Laboratory data

## Na2CrO4 (rhombic, 298 K)
Experimental results
standard entropy: 180 J/(mol K)

## TiO (α, 298 K)
Experimental results
standard entropy: 34.769 J/(mol K)

## SrI2
Experimental results
standard entropy: 159 J/(mol K)

## VF4 (hexagonal, 298 K)
Experimental results
standard entropy: 121.3 J/(mol K)

## Mn2O3 (bixbyite, 298 K)
Experimental results
standard entropy: 110.5 J/(mol K)

## Th (Fm-3m, fcc, uncertain, 298 K)
Experimental results
standard entropy: 53.4 J/(mol K)

## CuAsS (298 K)
Experimental results
standard entropy: 109 J/(mol K)

## Na4P2O7 (rhomb, 298 K)
Experimental results
standard entropy: 270.3 J/(mol K)

## Ca2SiO4 (Pnma, Ca-olivine, 298.15 K)
Experimental results
standard entropy: 120.5 J/(mol K)

## CuSO4(H2O)5 (chalcanthite, 298 K)
Experimental results
standard entropy: 305.3 J/(mol K)

## Be2C (298 K)
Experimental results
standard entropy: 16.3 J/(mol K)

## UO2SO4 (298 K)
Experimental results
standard entropy: 155 J/(mol K)

## Ag2FeSnSe4 (298 K)
Experimental results
standard entropy: 327 J/(mol K)

## MnO (manganosite, 298 K)
Experimental results
standard entropy: 59.71 J/(mol K)

## NiCl2 (298 K)
Experimental results
standard entropy: 98 J/(mol K)

## Dy (298 K)
Experimental results
standard entropy: 75.6 J/(mol K)

## Al2O3(H2O)3 (298 K)
Experimental results
standard entropy: 140.21 J/(mol K)

## Th (298 K)
Experimental results
standard entropy: 51.83 J/(mol K)

## SiO2 (α-quartz)
Experimental results
standard entropy: 41 J/(mol K)

## NaVO3 (monoclinic, 298 K)
Experimental results
standard entropy: 113.8 J/(mol K)

## V2O3 (298 K)
Experimental results
standard entropy: 98.39 J/(mol K)

## Ca10(PO4)6F2 (fluorapatite, natural, 298 K)
Experimental results
standard entropy: 775.7 J/(mol K)

## Fe2O3 (hematite, 298 K)
Experimental results
standard entropy: 87.4 J/(mol K)

## Li4SiO4 (298.15 K)
Experimental results
standard entropy: 121.34 J/(mol K)

## CaF2 (Fm-3m, fluorite, 298 K)
Experimental results
standard entropy: 68.95 J/(mol K)

## SnO (298 K)
Experimental results
standard entropy: 57 J/(mol K)

## Mg2SiO4 (Pnma, forsterite, 298 K)
Experimental results
standard entropy: 95.14 J/(mol K)

## Be (P63/mmc, Mg type, 298 K)
Experimental results
standard entropy: 9.54 J/(mol K)

## Al2SiO5 (P-1, kyanite, 298 K)
Experimental results
standard entropy: 83.81 J/(mol K)

## LiCl (298.15 K)
Experimental results
standard entropy: 59.33 J/(mol K)

## Ca3(PO4)2 (trigonal)
Experimental results
standard entropy: 236 J/(mol K)

## Nb (Im-3m, bcc, uncertain, 298 K)
Experimental results
standard entropy: 36.5 J/(mol K)